Values from experiment

Measurements on CrO2 yield a density of 4.83 g/cm³.

Measurements on SiC yield a density of 3.1 g/cm³.

Measurements on NaNO3 (specific gravity relative to water) yield a density of 2.2 g/cm³.

By experiment, one obtains for Ni1.5Mg1.5B3P3O12(OH)6(H2O)6 (trigonal, calculated from the cell, x about 1.5) a density of 2.428 g/cm³.

By experiment, one obtains for Pb2SO5 (monoclinic) a density of 7.08 g/cm³.

Measurements on Be (300 K) yield a density of 1.85 g/cm³.

By experiment, one obtains for Li4SiO4 (orthorhombic, 299 K) a density of 2.39 g/cm³.

Measurements on Gd2Fe17 (R-3m, Th2Zn17 type, X-ray density) yield a density of 8.024 g/cm³.